Measured properties

## Ca (298 K)
Lab-measured results
heat capacity: 25.9 J/(mol K)

## C (Fd-3m, diamond, natural, 298 K)
Lab-measured results
heat capacity: 6.25 J/(mol K)

## U (273 to 371 K)
Lab-measured results
heat capacity: 27.9 J/(mol K)

## CrSi (298.15 K)
Lab-measured results
heat capacity: 44.88 J/(mol K)

## Bi2S3
Lab-measured results
heat capacity: 122.1 J/(mol K)

## S (monoclinic, 298.15 K)
Lab-measured results
heat capacity: 23.64 J/(mol K)

## LiF (298 K)
Lab-measured results
heat capacity: 41.6 J/(mol K)

## K2SO4 (Pnma, arcanite, orthorhombic, 298 K)
Lab-measured results
heat capacity: 129.9 J/(mol K)

## C (graphite)
Lab-measured results
heat capacity: 8.41 J/(mol K)

## SiO2 (amorphous, fused silica, 300 K)
Lab-measured results
heat capacity: 44.7 J/(mol K)

## Al2TiO5 (298 K)
Lab-measured results
heat capacity: 136.4 J/(mol K)

## C (graphite, 298 K)
Lab-measured results
heat capacity: 8.672 J/(mol K)

## Co2Sn (290 to 373 K)
Lab-measured results
heat capacity: 79.5 J/(mol K)

## V2O3 (298.15 K)
Lab-measured results
heat capacity: 101 J/(mol K)

## CaCl2(H2O)1 (298 K)
Lab-measured results
heat capacity: 109 J/(mol K)

## Pb3O4 (298 K)
Lab-measured results
heat capacity: 146.9 J/(mol K)